- Sn (gray, relative to white tin, 298 K): formation enthalpy (experimental) -2 kJ/mol